Measured properties

## SiC (P63mc, 6H, donor doping 1e16 cm-3, along c)
Measured results
electron mobility: 60 cm²/(V s)

## C (diamond, 298 K)
Measured results
electron mobility: 2200 cm²/(V s)

## GaAs (F-43m, 1e+19 carriers per cm³, zincblende, approximate, doping about 1e19 cm-3, 300 K)
Measured results
electron mobility: 2200 cm²/(V s)

## Ga0.5In0.5Sb (polycrystal, 1e+18 carriers per cm³, Te-doped, 300 K)
Measured results
electron mobility: 4380 cm²/(V s)

## InN (film, 1.5e+17 carriers per cm³)
Measured results
electron mobility: 3570 cm²/(V s)

## ZnO (film, 3.1e+18 carriers per cm³, n-type, epitaxial on sapphire, deposited at 500 C, in the basal plane, Hall, 300 K)
Measured results
electron mobility: 20 cm²/(V s)

## SiC (P63mc, film, 2e+17 carriers per cm³, 4H, n-type, N-doped epilayer, Hall)
Measured results
electron mobility: 460 cm²/(V s)

## GaP (approximate, 298 K)
Measured results
electron mobility: 150 cm²/(V s)

## In0.53Ga0.47As (film, 2e+12 carriers per cm³, Fe-doped LPE epitaxial layer, approximate value, Hall, 300 K)
Measured results
electron mobility: 6000 cm²/(V s)

## SiC (4H)
Measured results
electron mobility: 930 cm²/(V s)

## SiC (6H, along c)
Measured results
electron mobility: 100 cm²/(V s)

## InP (film, 3e+13 carriers per cm³, undoped MOVPE epilayer, 77 K)
Measured results
electron mobility: 305000 cm²/(V s)

## Ga2O3 (film, β, highest value, MOCVD homoepitaxial film, 298 K)
Measured results
electron mobility: 184 cm²/(V s)

## Mg2Si0.6Sn0.4 (polycrystal, 1.8e+20 carriers per cm³, n-type, Sb-doped, Mg excess, 298 K)
Measured results
electron mobility: 49 cm²/(V s)

## GaAs (film, n-type, lightly Si-doped, n(300 K) = 5.2e14 cm-3, MOVPE with H2 carrier gas, Hall, 77 K)
Measured results
electron mobility: 49000 cm²/(V s)

## AlSb (peak value, 77 K)
Measured results
electron mobility: 700 cm²/(V s)

## TiO2 (approximate)
Measured results
electron mobility: 1 cm²/(V s)

## ZnO (film, 1e+17 carriers per cm³, approximate, n-type MOCVD film on Si, Hall)
Measured results
electron mobility: 0.67 cm²/(V s)

## ZnS (purest material, drift, 300 K)
Measured results
electron mobility: 165 cm²/(V s)

## SiC (P63mc, 6e+18 carriers per cm³, 6H, n-type, sublimation-grown bulk)
Measured results
electron mobility: 53 cm²/(V s)

## TiO2 (P42/mnm, rutile, in the basal plane)
Measured results
electron mobility: 0.16 cm²/(V s)

## AlN (P63mc, film, 7.3e+14 carriers per cm³, wurtzite, n-type, Si-doped epitaxial layer)
Measured results
electron mobility: 426 cm²/(V s)

## GaAs (film, high-purity epitaxial MOCVD film, 77 K)
Measured results
electron mobility: 150000 cm²/(V s)

## InAs0.04Sb0.96 (film, 1e+15 carriers per cm³, melt-epitaxy epilayer, peak mobility, Hall, 200 K)
Measured results
electron mobility: 100000 cm²/(V s)